Values from experiment

- CuCl (cubic): linear thermal expansion coefficient (lab-measured) 14.6 10⁻⁶/K
- (Y2O3)0.03(ZrO2)0.97 (ceramic, tetragonal, 298 to 1273 K): linear thermal expansion coefficient (lab-measured) 11.4 10⁻⁶/K
- Mo (Im-3m, bcc, 293 K): linear thermal expansion coefficient (lab-measured) 5.1 10⁻⁶/K
- Si3N4 (β, 298 to 773 K): linear thermal expansion coefficient (lab-measured) 1.47 10⁻⁶/K
- Al2O3 (ceramic, cutting-tool ceramic): linear thermal expansion coefficient (lab-measured) 8.5 10⁻⁶/K
- Zr (hcp, 293 K): linear thermal expansion coefficient (lab-measured) 5.8 10⁻⁶/K
- Ni0.78Cr0.22 (resistance wire alloy, 298 K): linear thermal expansion coefficient (lab-measured) 14 10⁻⁶/K
- Be3Al2Si6O18 (along a, 298 to 1273 K): linear thermal expansion coefficient (lab-measured) 2.6 10⁻⁶/K
- Ta2O5 (300 K): linear thermal expansion coefficient (lab-measured) 0.21 10⁻⁶/K
- C (Fd-3m, diamond, CVD diamond, 293 K): linear thermal expansion coefficient (lab-measured) 1.05 10⁻⁶/K
- Cu3AsS4 (300 K): linear thermal expansion coefficient (lab-measured) 3.2 10⁻⁶/K
- TiSi2 (ε, 293 to 1343 K): linear thermal expansion coefficient (lab-measured) 10.5 10⁻⁶/K
- GeO2 (amorphous): linear thermal expansion coefficient (lab-measured) 7.5 10⁻⁶/K
- SrF2 (300 K): linear thermal expansion coefficient (lab-measured) 18 10⁻⁶/K
- Mo (500 K): linear thermal expansion coefficient (lab-measured) 5.1 10⁻⁶/K
- CdS (P63mc, wurtzite, average, along c): linear thermal expansion coefficient (lab-measured) 2.5 10⁻⁶/K
- TiC0.98 (298 K): linear thermal expansion coefficient (lab-measured) 7.4 10⁻⁶/K
- CsAlSi2O6 (leucite type, cubic, 473 to 773 K): linear thermal expansion coefficient (lab-measured) 3 10⁻⁶/K
- BeO (ceramic, dense ceramic, 298 to 772 K): linear thermal expansion coefficient (lab-measured) 9 10⁻⁶/K
- Be (hexagonal, along c, 300 K): linear thermal expansion coefficient (lab-measured) 8.9 10⁻⁶/K
- Yb2O3 (Ia-3, C-type rare earth, approximate, common value for several rare-earth oxides, 298 to 933 K): linear thermal expansion coefficient (lab-measured) 8.1 10⁻⁶/K
- Al2O3 (ceramic, 99% alumina, 298 to 473 K): linear thermal expansion coefficient (lab-measured) 5.81 10⁻⁶/K
- Mo (purity 99.5-99.95%, 128.5 K): linear thermal expansion coefficient (lab-measured) 3.7 10⁻⁶/K
- Mo (100 K): linear thermal expansion coefficient (lab-measured) 3 10⁻⁶/K